Measured properties

Researchers measured Cr22Hf11Nb34Sc11Ti11Zr11 (Im-3m) and found that its superconducting temperature is 5.6 K.

When Nb3Al0.81Ge0.19 (Pm-3n, Cr3Si type) is measured, the superconducting temperature is 17.6 K.

Researchers measured RuSr2Gd0.5Eu0.5Cu2O8 (polycrystal) and found that its superconducting temperature is 41 K.

When LaRu4Sb12 (Im-3, filled skutterudite, high-pressure synthesis) is measured, the superconducting temperature is 2.8 K.

Researchers measured HgBa2Ca2Cu3O8 (oxygen excess) and found that its superconducting temperature is 133 K.

When Rh5Y (hP6 CaCu5 type) is measured, the superconducting temperature is 1.56 K.

When DyFeAsO0.9F0.1 (P4/nmm, ZrCuSiAs type, F content approximate) is measured, the superconducting temperature is 46 K.

When Be (compact bulk material, approximate value) is measured, the superconducting temperature is 0.03 K.

When Tl2Ba2Ca2Cu3O10 (oxygen excess, O10+delta) is measured, the superconducting temperature is 125 K.

When HgBa2Ca2Cu3O8 (P4/mmm, Hg-1223) is measured, the superconducting temperature is 133 K.

Researchers measured MgB2 (polycrystal, onset, sintered at 1100 C or two-step) and found that its superconducting temperature is 39 K.

When Re (film, thin film, enhanced over bulk) is measured, the superconducting temperature is 6.7 K.

Researchers measured Ti0.50V0.50 (bcc) and found that its superconducting temperature is 8 K.

Researchers measured YBa2Cu3O7 (oxygen content approximately 7) and found that its superconducting temperature is 93 K.

When Zn (crystalline state) is measured, the superconducting temperature is 0.875 K.

Researchers measured HgBa2Ca2Cu3O9 and found that its superconducting temperature is 134 K.